Reported measurements

- Fe (bcc, 520 K): unit cell (measured) a = 2.87 Å
- Al2Be3Si6O18 (beryl, emerald variety): unit cell (measured) a = 9.21 Å, c = 9.17 Å
- UAl2 (Fd-3m, MgCu2 type, argon-arc melted): unit cell (measured) a = 7.77 Å
- RbSH (rock-salt type (radical centres), high-temperature phase): unit cell (measured) a = 6.92 Å
- CaWO4 (I41/a, powder, scheelite, 1273 K): unit cell (measured) a = 5.31 Å, c = 11.61 Å
- PuCl3 (hexagonal): unit cell (measured) a = 7.39 Å, c = 4.24 Å
- Ag2S (argentite, cubic, phase stable 179-586 C): unit cell (measured) a = 4.89 Å
- Pb2O (cubic): unit cell (measured) a = 5.39 Å